## UN (self-diffusion of U-233, in 200 Torr N2, read from plot, for U, 2133 K)
Lab-measured results
diffusion coefficient: 8.5e-13 cm²/s

## Li0.37WO3 (film, chemical diffusion coefficient, sol-gel film, for Li)
Lab-measured results
diffusion coefficient: 5.6e-10 cm²/s